Reported measurements

Fe (Fm-3m, γ (A1), 1370 K) by measurement -> unit cell a = 3.63 Å
Cu2O (Pn-3m, cuprite) by measurement -> unit cell a = 4.263 Å